Energy gap
- Pb4SeBr6: 1.6 eV
- lithium bromide (LiBr): 7.6 eV